Values from experiment

Pb(Zr0.52Ti0.48)O3 (ceramic, perovskite, poled ceramic, perpendicular to poling axis, constant stress, in the basal plane, 298 K) | experimental | static permittivity 1180
LiF (298 K) | experimental | static permittivity 9
RbH2AsO4 (neither constant stress nor constant strain, in the basal plane) | experimental | static permittivity 54.5
BaSr4Nb4O15 (ceramic, at 4.57 GHz) | experimental | static permittivity 45